- Cr5Si3 (tetragonal): density (measured) 5.84 g/cm³
- Mg3(PO4)2(H2O)8 (C2/m, bobierrite): density (measured) 2.195 g/cm³
- Nb2Be17 (powder): density (measured) 3.28 g/cm³
- V2O5 (specific gravity): density (measured) 3.36 g/cm³
- Rh (fcc, 298 K): density (measured) 12.43 g/cm³
- CaMgSi2O6 (diopside, initial bulk density of shock-wave sample): density (measured) 3.264 g/cm³
- Cd(NO3)2(H2O)4 (orthorhombic, 298 K): density (measured) 2.45 g/cm³
- K2Si2O5 (298 K): density (measured) 2.456 g/cm³